As measured, TiO2 (P42/mnm, rutile, along c, 293 to 343 K) is found to have a linear thermal expansion coefficient of 12 10⁻⁶/K.
As measured, SiC (3C) is found to have a linear thermal expansion coefficient of 2.8 10⁻⁶/K.
Y2O3 (1473 K) was studied experimentally, and its linear thermal expansion coefficient equals 8.6 10⁻⁶/K.
SiC (ceramic, sintered, mean over range, 300 to 1260 K) was studied experimentally, and its linear thermal expansion coefficient equals 4.6 10⁻⁶/K.